Mn2Sb (P4/nmm, tetragonal, Cu2Sb type) by measurement -> Curie temperature 277 °C
Fe47.5Pt52.5 (film) by measurement -> Curie temperature 384 °C
La0.5Tl0.5Fe12O19 (P63/mmc, magnetoplumbite) by measurement -> Curie temperature 430 °C
Fe7S8 (ferrimagnetic ordering, printed as Neel temperature) by measurement -> Curie temperature 330 °C
Fe2O3 (γ, defect spinel) by measurement -> Curie temperature 591 °C
Fe7Se8 (triclinic 4C) by measurement -> Curie temperature 187 °C
BiDy2Fe3.8Al1.2O12 (film, garnet) by measurement -> Curie temperature 110 °C
Fe65Co35 by measurement -> Curie temperature 920 °C
Ni0.779Fe0.149Cu0.047Mo0.025 (4Mo-5Cu-77Ni-Fe wt%) by measurement -> Curie temperature 400 °C
(NiO)0.249(ZnO)0.249(Fe2O3)0.502 (ceramic, spinel) by measurement -> Curie temperature 250 °C
Fe0.82V0.18 (approximate; composition printed as 18% V) by measurement -> Curie temperature 840 °C
Mn2Sn (approximate value) by measurement -> Curie temperature 0 °C